Laboratory data

Researchers measured MnS1.07 (α) and found that its Néel temperature is 156 K.
When Ce(Os0.5Fe0.5)2Al10 (Cmcm, polycrystal, YbFe2Al10 type, transition T0, continuous with antiferromagnetic CeOs2Al10) is measured, the Néel temperature is 20 K.
Researchers measured Ce2RhSi3 (AlB2-derived hexagonal) and found that its Néel temperature is 6 K.
Researchers measured CeFeAsO (Fe sublattice ordering) and found that its Néel temperature is 137 K.
Researchers measured V3O7 and found that its Néel temperature is 5.2 K.
Researchers measured Eu0.75Y0.25MnO3 and found that its Néel temperature is 47 K.
Researchers measured CsNiBr3 (upper of two transitions) and found that its Néel temperature is 14.2 K.
When Tb0.45Y0.55Ni2B2C is measured, the Néel temperature is 5.5 K.
Researchers measured YbVO3 (perovskite) and found that its Néel temperature is 104 K.
Researchers measured GeCo2O4 (spinel) and found that its Néel temperature is 20.6 K.
Researchers measured K2FeCl5(H2O) and found that its Néel temperature is 14 K.
Researchers measured MnSe (cubic) and found that its Néel temperature is 150 K.
Researchers measured GdB2C2 (tetragonal) and found that its Néel temperature is 46.5 K.
When TbRh2Ge2 is measured, the Néel temperature is 77 K.
When Ba2CoGe2O7 is measured, the Néel temperature is 6.7 K.
When N2H6FeF5 is measured, the Néel temperature is 9 K.